Values from experiment

formula, source, formation enthalpy [kcal/mol]
Cd3P2, experimental, -24
W2C (hexagonal), experimental, -7.09
NaH (298 K), experimental, -14.4
AmOCl (298 K), experimental, -228